Measured properties

When In is measured, the vacancy formation energy is 0.59 eV.

When Cd (monovacancy, trapping model analysis) is measured, the vacancy formation energy is 0.39 eV.

Researchers measured Al (monovacancy) and found that its vacancy formation energy is 0.73 eV.

Researchers measured Ag (fcc) and found that its vacancy formation energy is 1.11 eV.